In the laboratory, Be2BO3(OH) (at 589 nm, hambergite) shows a birefringence of 0.072. According to lab measurements, MgCO3 (R-3c, magnesite) has a birefringence of 0.208. According to lab measurements, MgSiO3 (at 589 nm, enstatite, natural gem mineral) has a birefringence of 0.009. According to lab measurements, KAlSi2O6 (at 589 nm, leucite, maximum birefringence) has a birefringence of 0.002. In the laboratory, LiAlSi2O6 (at 589 nm, spodumene (kunzite)) shows a birefringence of 0.015. In the laboratory, ZrSiO4 (I41/amd, zircon, natural gem zircon, non-metamict) shows a birefringence of 0.059. According to lab measurements, (NH4)2Cu(SO4)2(H2O)6 (at 589 nm, monoclinic Tutton's salt) has a birefringence of 0.0144. In the laboratory, Pb3(CO3)2(OH)2 (lead white pigment) shows a birefringence of 0.15. In the laboratory, Na2Ca4Al10Si26O72(H2O)28 (stilbite) shows a birefringence of 0.01. In the laboratory, LiNbO3 (R3c, stoichiometric composition, optically negative) shows a birefringence of 0.105. In the laboratory, KH2PO4 (I-42d, at 532 nm) shows a birefringence of 0.0418. According to lab measurements, CaAl2Si7O18(H2O)7 (at 589 nm, stilbite) has a birefringence of 0.01.